Experimental results

formula	static permittivity (lab-measured)
KBr (at 2 MHz, 298 K)	4.8
CaAl2Si2O8 (ceramic, anorthite, at microwave frequency)	7.4
Al2O3 (ceramic, alumina, microwave substrate data)	9.7
AgBr (91 K)	12
BN (film, at 1 kHz, deposited on Cu, 298 K)	5.7
Ba(Gd0.3Bi0.2Nb0.5)O3 (ceramic, microwave)	48
LaAlO3 (film, orthorhombic)	25
B (approximate)	12
PbZr0.5Ti0.5O3 (film, sol-gel film on Pt)	500
Ba3.75Nd9.5Ti18O54 (ceramic, at microwave frequencies, near theoretical density)	89
Hf0.4Al0.6O1.7 (amorphous, film, ALD film, 60% Al of cations)	12
AlSb (cubic)	12